According to lab measurements, C (P63/mmc, at 600 nm, graphite, minimum) has a reflectance of 7 %.
In the laboratory, Hf (at 10000 nm, polished, rms roughness 0.19 um, 298 K) shows a reflectance of 91.9 %.
According to lab measurements, Bi (visible light) has a reflectance of 67.9 %.
According to lab measurements, Cu (film, at 2000 nm, normal incidence, mirror coating) has a reflectance of 98.6 %.
According to lab measurements, Al0.804Ga0.196As (at 619.9 nm, pseudo-optical function, no surface overlayer correction) has a reflectance of 28.3 %.
According to lab measurements, Cr (at 4000 nm, bcc) has a reflectance of 88 %.
According to lab measurements, Cu5AgPbS4 (at 580 nm, furutobeite, R2 polarisation) has a reflectance of 36.4 %.
According to lab measurements, PbSnS2 (Pnma, at 580 nm, teallite, R1, polished section) has a reflectance of 42.7 %.
According to lab measurements, Ag (at 546 nm, native silver) has a reflectance of 94.5 %.
In the laboratory, Ag2ZnSnS4 (at 420 nm, pirquitasite, R2, natural Fe-bearing grain) shows a reflectance of 21.7 %.
According to lab measurements, Cu3AsS4 (at 624 nm, enargite, natural mineral, As partly replaced by Sb, least principal value) has a reflectance of 24.5 %.
In the laboratory, NiS (millerite, green light, mean over orientations) shows a reflectance of 53 %.